Values from experiment

In the laboratory, Mo2C (hexagonal) shows a density of 9.1 g/cm³.
According to lab measurements, S (α, 293 K) has a density of 2.1 g/cm³.
In the laboratory, NiAs2 (Pnnm, rammelsbergite, 300 K) shows a density of 7.1 g/cm³.
In the laboratory, C (cubic, 298 K) shows a density of 3.5 g/cm³.
According to lab measurements, Ni3(AsO4)2(H2O)8 (annabergite) has a density of 3 g/cm³.
In the laboratory, Th(SO4)2 (monoclinic, 290 K) shows a density of 4.2 g/cm³.
In the laboratory, RbO2 (I4/mmm, tetragonal C11a) shows a density of 3 g/cm³.
According to lab measurements, MnO (350 K) has a density of 5.4 g/cm³.
In the laboratory, AgYSe2 (Fm-3m, cubic, NaCl type, solid solution of this composition) shows a density of 6.1 g/cm³.
In the laboratory, In2Te3 (623 K) shows a density of 5.8 g/cm³.
According to lab measurements, Ho2Si2O7 (P21/c, powder, type D (monoclinic)) has a density of 5.8 g/cm³.
According to lab measurements, Pm2O3 has a density of 7.3 g/cm³.